Measured properties

[experimental] SnO2 (cassiterite, 298 K): formation enthalpy = -580.8 kJ/mol
[experimental] MgAl2O4 (spinel, 298 K): formation enthalpy = -2303.6 kJ/mol
[experimental] NH4ClO3 (solid): formation enthalpy = -272 kJ/mol
[experimental] Sr2TiO4 (298 K): formation enthalpy = -2287.4 kJ/mol
[experimental] Na2WO4 (cubic, 298 K): formation enthalpy = -1547 kJ/mol
[experimental] KIO4 (298 K): formation enthalpy = -460.6 kJ/mol
[experimental] CrO3 (298.15 K): formation enthalpy = -589.5 kJ/mol
[experimental] Bi2Se3 (selected average of experimental determinations, 298.15 K): formation enthalpy = -145.5 kJ/mol